Measured properties

[measured] NiAl3 (incongruent (peritectic)): melting point = 1127 K
[measured] Pb (approximate, bulk): melting point = 600 K
[measured] CdAs2 (maximum melting temperature, slightly As-deficient (66.660 at.% As)): melting point = 900.5 K
[measured] Cd2P2O7 (congruent): melting point = 1393 K
[measured] MgO (Fm-3m, periclase): melting point = 3099 K
[measured] GeF2: melting point = 383.15 K
[measured] NH4Ag4I5 (P4332, α, cubic): melting point = 505 K
[measured] NaNO3: melting point = 579 K